Reported measurements

[measured] Cu (for Ni): activation energy of diffusion = 2.5 eV
[measured] Si (intrinsic diffusivity, for P): activation energy of diffusion = 3.7 eV
[measured] Y (from relaxation near 220 K, for H, 220 K): activation energy of diffusion = 0.57 eV
[measured] Si (neutral defect component, equilibrium, for B): activation energy of diffusion = 3.5 eV
[measured] Zr (β, for C, 1173 to 1573 K): activation energy of diffusion = 1.2 eV
[measured] AgCl (for Cd): activation energy of diffusion = 1.2 eV
[measured] InSb (for Hg, 698 to 773 K): activation energy of diffusion = 1.2 eV
[measured] Nb (dilute, for Co, 1823 to 2273 K): activation energy of diffusion = 3.1 eV